Values from experiment

## Pb (polycrystal, cast, on heating, 293 to 333 K)
Experimental results
linear thermal expansion coefficient: 28.8 10⁻⁶/K

## GeS2 (amorphous)
Experimental results
linear thermal expansion coefficient: 7 10⁻⁶/K

## Cr0.88Mo0.12 (well-annealed alloy, provisional values, 500 K)
Experimental results
linear thermal expansion coefficient: 8.7 10⁻⁶/K

## MgO (293 to 2473 K)
Experimental results
linear thermal expansion coefficient: 18.6 10⁻⁶/K

## Ti (300 K)
Experimental results
linear thermal expansion coefficient: 8.48 10⁻⁶/K

## Cu (UNS C10100, 293 to 573 K)
Experimental results
linear thermal expansion coefficient: 17.7 10⁻⁶/K

## La0.84Sr0.16MnO3
Experimental results
linear thermal expansion coefficient: 11.6 10⁻⁶/K

## Al6Si2O13 (mullite, approximate mean value, 273 to 1273 K)
Experimental results
linear thermal expansion coefficient: 5.3 10⁻⁶/K

## Y3Al5O12 (laser rod material)
Experimental results
linear thermal expansion coefficient: 8.2 10⁻⁶/K

## La0.8Ca0.2MnO3
Experimental results
linear thermal expansion coefficient: 11.84 10⁻⁶/K

## Al2O3 (corundum, in the basal plane)
Experimental results
linear thermal expansion coefficient: 8.3 10⁻⁶/K

## Mg2Al4Si5O18 (ceramic, β cordierite, 298 to 1273 K)
Experimental results
linear thermal expansion coefficient: 1.8 10⁻⁶/K

## Al2O3 (ceramic, high-alumina ceramic, 99.7% Al2O3 + 0.25% MgO, 273 to 1373 K)
Experimental results
linear thermal expansion coefficient: 9.5 10⁻⁶/K

## Tl (mean, mostly over 0-100 C)
Experimental results
linear thermal expansion coefficient: 29 10⁻⁶/K

## SiO2 (β quartz, mean from room temperature, includes α-β transition, 298 to 848 K)
Experimental results
linear thermal expansion coefficient: 27.8 10⁻⁶/K

## BeO (ceramic, 1273 K)
Experimental results
linear thermal expansion coefficient: 8.9 10⁻⁶/K

## La0.9Sr0.1CrO3 (ceramic, 1273 K)
Experimental results
linear thermal expansion coefficient: 10.7 10⁻⁶/K

## Si3N4
Experimental results
linear thermal expansion coefficient: 2.7 10⁻⁶/K

## Mg2Al4Si4.91Ge0.09O18 (hexagonal cordierite (indialite structure), along a, 298 to 1083 K)
Experimental results
linear thermal expansion coefficient: 2.94 10⁻⁶/K

## Co2Si
Experimental results
linear thermal expansion coefficient: 9.4 10⁻⁶/K

## U (α, along c, 273 to 573 K)
Experimental results
linear thermal expansion coefficient: 22.2 10⁻⁶/K

## HfC
Experimental results
linear thermal expansion coefficient: 7 10⁻⁶/K

## Pb (Fm-3m, fcc, 99.94% Pb, copper-bearing, 273 to 373 K)
Experimental results
linear thermal expansion coefficient: 30 10⁻⁶/K

## CeS (300 to 673 K)
Experimental results
linear thermal expansion coefficient: 11.6 10⁻⁶/K